As measured, MgO (n-type GaAs, with GaAs, MgO's edge is higher) is found to have a size of the conduction band offset of 2.2 eV.